Measured properties

composition, source, reflectance [%]
"SiO (amorphous, at 413.3 nm)", experimental, 13
"Hg3(CO3)(OH)(H2O)2 (Pbca, at 650 nm, peterbaylissite, R1, lower of two polarised values, in air)", experimental, 10.7
"PbSe (Fm-3m, at 580 nm, clausthalite)", experimental, 49.2
"TlCu7Se4 (at 700 nm, crookesite, R2, natural mineral, polished section)", experimental, 38.6
"Bi2Te3 (at 546 nm, tellurobismuthite)", experimental, 63.4
"Pd (film, at 644 nm, 298 K)", experimental, 81
"Au (film, at 650 nm)", experimental, 95.5
"Hg6Si2O7 (at 700 nm, edgarbaileyite)", experimental, 13.6
Li (at 122.8 nm), experimental, 2.9
"Si (at 100000 nm, polished surface, 298 K)", experimental, 30
Ag (at 500 nm), experimental, 93
Mo (at 10000 nm), experimental, 95
"Cu8Bi12S22 (C2/m, at 640 nm, hodrushite, R2, polished section)", experimental, 43.7
InSb (at 248 nm), experimental, 53
"Mn7SiO12 (at 546 nm, braunite, in air, along c)", experimental, 19.9
"PbHgCu3BiSe5 (at 580 nm, petrovicite, R2, polished section)", experimental, 46.2